Experimental results

- SO3 (beta): formation enthalpy (experimental) -454.51 kJ/mol
- Ti3O5 (A (low-temperature solid), 298 K): formation enthalpy (experimental) -2459.2 kJ/mol